formula, source, unit cell
MnGeO3 (orthopyroxene (enstatite type)), measured, b = 9.25 Å
"InAs (F-43m, zincblende, 298 K)", measured, a = 6.057 Å
"WO3 (monoclinic, 298 K)", measured, "a = 7.285 Å, b = 7.517 Å"
"Cs2LiNdBr6 (Fm-3m, elpasolite (cubic K2NaAlF6 type))", measured, a = 11.182 Å
"Pu (monoclinic, higher-temperature monoclinic allotrope)", measured, a = 9.28 Å
"Pb0.05Sn0.95Te (Fm-3m, NaCl structure)", measured, a = 6.32 Å
Au2Bi (Cu2Mg type), measured, a = 7.942 Å
"LiH (Fm-3m, rock-salt, 7LiH isotopic composition, 154 K)", measured, a = 4.069 Å
"BiOI (P4/nmm, PbFCl type)", measured, "a = 3.985 Å, c = 9.129 Å"
Cs3Yb2(NH2)9 (R-3c), measured, "a = 12.141 Å, c = 18.083 Å"
Gd3Co0.5SnS7 (hexagonal), measured, "a = 9.722 Å, c = 6.182 Å"
Tb (hexagonal), measured, "a = 3.604 Å, c = 5.698 Å"
"H (P63/mmc, hcp)", measured, "a = 3.76 Å, c = 6.13 Å"
"Zn3Pb3TeP2O14 (kuksite, orthorhombic, mineral sample, early orthorhombic cell)", measured, c = 5.19 Å
Ba(NH2)2, measured, "a = 8.951 Å, b = 12.67 Å, c = 7.037 Å"
"K12Nb14O41 (orthorhombic, metastable phase)", measured, "a = 8.81 Å, b = 21.55 Å, c = 3.76 Å"
Na2.76K0.11Mg0.21Ca3.78Al11.20Si84.91O192(H2O)60 (mutinaite (MFI)), measured, "a = 20.201 Å, b = 19.991 Å, c = 13.469 Å"
ZnO (cubic), measured, a = 4.58 Å
"YbGaMgO4 (R-3m, (1,1)-type)", measured, a = 3.399 Å
Bi2Sr2CaCu2O8 (orthorhombic subcell), measured, "a = 5.399 Å, b = 5.414 Å, c = 30.9 Å"
Pr2(SO4)3(H2O)8 (monoclinic), measured, b = 6.832 Å
"KBr (fcc, 298 K)", measured, a = 6.598 Å
BaAl2Si2O8 (orthorhombic), measured, "a = 5.293 Å, b = 9.168 Å, c = 7.79 Å"
"CaHBr (P4/nmm, PbFCl type)", measured, "a = 3.85 Å, c = 7.859 Å"